La0.667Ca0.333MnO3 (Drude plasma energy, still strongly temperature dependent at 78 K, 78 K) by measurement -> plasma energy 3.2 eV